Experimental results

formula	optical gap (measured) [eV]
NiO (film, direct, approximate, DC sputtered on glass, UV-Vis absorbance)	3.6
Si (amorphous, film, sputtered)	1.34
SiC (P63mc, 6H, excitonic band gap)	3.02
CuInS2 (film, sputtered and sulfurised at 500 C)	1.44
Bi2S3 (film, RF-sputtered at 300 °C, no sulfur anneal above room temperature, Tauc plot)	1.44
IrAs2 (powder, approximate value, diffuse reflectance, 298 K)	1.0
CdTe (film, cubic, optical transmittance)	1.5
Si (amorphous, film, hydrogenated and fluorinated a-Si:H,F, bulk-film value)	1.7
Ag3CuS2 (I41/amd, jalpaite, I41/amd, optical reflectance)	1.05
SiC (R3m, 15R, indirect exciton gap, i.e. gap minus exciton binding energy, 4.2 K)	2.99
In0.39Ga0.61N (P63mc, film, wurtzite, linear absorption edge intercept, grown at 925 C, composition from XRD, optical absorption)	1.9
In2O3 (weak absorption edge assigned as forbidden indirect gap, assignment disputed, optical absorption)	2.6
Ga2O3 (β, along [100])	4.59
TiO2 (pristine nanorods, Tauc plot)	3.0
V2O5 (undoped)	2.2
K2Ta2O6 (powder, described as N-doped, UV-vis diffuse reflectance)	4.8
InN (film, sputter-grown, degenerately doped, raised by Burstein-Moss shift)	1.9
V2O5 (film, direct forbidden fit, electron-beam deposited at 603 K)	1.98
As2S3 (approximate one-photon absorption edge, 298 K)	2.5
AgInS2 (film, chalcopyrite, approximate value, direct gap, p-type, spectral transmittance)	1.95
CdS (film, 8 at% Sn-doped, SILAR-grown)	2.43
CuGaS0.5Se1.5 (absorption)	1.67
ZnO (P63mc, film, wurtzite, direct, doped with 4.8 at.% Co, sputtered at 275 C, Tauc plot)	3.31
NaTaO3 (powder, solid state reaction, 1147 °C, UV-Vis absorption edge extrapolation)	3.98
LaTaO2N	2.0
CdS (film, as-deposited, chemical bath at pH 9.0)	2.5
ZrO2 (P42/nmc, tetragonal)	5.78
SiC (P63mc, 6H, indirect exciton energy gap, below the band gap by the exciton binding energy; low temperature, optical absorption)	3.02
Cu2Ga4Te7 (F-43m, sphalerite, absorption, 300 K)	1.04
BaMoO4 (I41/a, powder, scheelite, ball-milled 5 h at 500 rpm, crystallite size 24 nm, UV-Vis absorption)	4.5
WO3 (film, monoclinic, nanocrystalline, grains 60-70 nm, as deposited at 573 K, optical transmittance)	3.46
SnO2 (tetragonal, fundamental absorption edge)	3.5